Values from experiment

Experiment gives Ce (at 435.8 nm, in vacuum) a refractive index of 1.41.
Experiment gives Zn2TiO4 (at 589 nm) a refractive index of 2.17.
Experiments find that Lu3Al5O12 (Ia-3d, at 193 nm, garnet) has a refractive index of 2.14.
Experiment gives SiO (film, at 700 nm) a refractive index of 2.
Experiment gives MgTiO3 (at 589 nm, geikielite, greatest principal value) a refractive index of 2.31.
Experiments find that Mg3Si4O10(OH)2 (powder, talc, mean index, mineral filler) has a refractive index of 1.59.
Experiments find that MgAl2O4 (Fd-3m, at 589 nm, spinel) has a refractive index of 1.722.
Experiment gives BaSe (at 560 nm) a refractive index of 2.289.
Experiments find that Mn2SiO4 (at 589 nm, middle principal value) has a refractive index of 1.806.
Experiments find that Mg0.06Fe1.94SiO4 (Pnma, at 589 nm, olivine, natural mineral, minor Mn and Ca, middle principal value) has a refractive index of 1.869.
Experiment gives AlPO4 (at 400 nm, in the basal plane, 298 K) a refractive index of 1.5369.
Experiments find that Na2HAsO4(H2O)12 (at 535 nm, greatest principal value) has a refractive index of 1.4545.